{"formula": "Na (Im-3m, bcc, for Na)", "source": "experimental", "activation energy of diffusion [eV]": 0.43}
{"formula": "NaCl (for Mn, 723 to 1023 K)", "source": "experimental", "activation energy of diffusion [eV]": 0.66}
{"formula": "Al (self-diffusion, for Al)", "source": "experimental", "activation energy of diffusion [eV]": 1.4}
{"formula": "CdS (substitutional, near 400 C, for Cu, 673 K)", "source": "experimental", "activation energy of diffusion [eV]": 0.73}
{"formula": "TiAl (γ, Ti-(53-56) at.% Al, for Al)", "source": "experimental", "activation energy of diffusion [eV]": 3.71}
{"formula": "Ti (Im-3m, β, above about 1200 C, for Ta)", "source": "experimental", "activation energy of diffusion [eV]": 3.209}
{"formula": "Ge (intrinsic, for Ge, 1039 to 1201 K)", "source": "experimental", "activation energy of diffusion [eV]": 2.97}
{"formula": "SiO2 (amorphous, for H2)", "source": "experimental", "activation energy of diffusion [eV]": 0.44594}
{"formula": "Si (interstitial Fe+, positive charge state, for Fe, 303 to 673 K)", "source": "experimental", "activation energy of diffusion [eV]": 0.69}
{"formula": "ScH1.9 (for H, 903 to 1053 K)", "source": "experimental", "activation energy of diffusion [eV]": 1.13}
{"formula": "GaAs (film, Si-pulse-doped layers, rapid lamp and furnace annealing, for Si)", "source": "experimental", "activation energy of diffusion [eV]": 1.8}
{"formula": "RbI (high-temperature region, for Kr)", "source": "experimental", "activation energy of diffusion [eV]": 0.31}
{"formula": "TlCl (for Cl, 543 to 693 K)", "source": "experimental", "activation energy of diffusion [eV]": 0.77}
{"formula": "NiCr2O4 (Fd-3m, spinel, 18O tracer, for O)", "source": "experimental", "activation energy of diffusion [eV]": 2.84}
{"formula": "Si (Ga2O3 source, for Ga, 1378 to 1633 K)", "source": "experimental", "activation energy of diffusion [eV]": 3.5}